- Ge (for Ga): activation energy of diffusion (measured) 72 kcal/mol